Measured properties

Ca6Al3(OH)18(SO4)1.5(H2O)16.5 (trigonal monosulphate, X-ray density, cooled crystal) was studied experimentally, and its density equals 2.03 g/cm³.
CeS2 (cubic) was studied experimentally, and its density equals 5.07 g/cm³.
K8H6(SO4)7 (misenite, specific gravity of mineral) was studied experimentally, and its density equals 2.32 g/cm³.
Cd (298 K) was studied experimentally, and its density equals 8.65 g/cm³.
NiSO4(H2O)6 (monoclinic) was studied experimentally, and its density equals 2.07 g/cm³.
Ca2(Mg4.6Al1.4)(Si2.5Al5.5)O20(OH)4 (clintonite) was studied experimentally, and its density equals 3.1 g/cm³.
Pu (α, 298 K) was studied experimentally, and its density equals 19.7 g/cm³.
As measured, Os (specific gravity relative to water, 293 K) is found to have a density of 22.48 g/cm³.
B (crystalline form) was studied experimentally, and its density equals 2.5 g/cm³.
As measured, TlFeS2 (raguinite, from X-ray cell) is found to have a density of 6.33 g/cm³.
As measured, FeBe5 is found to have a density of 3.289 g/cm³.
As measured, SiO2 (amorphous, vitreous silica, after second irradiation, additional 4.13e19 neutrons/cm2) is found to have a density of 2.2602 g/cm³.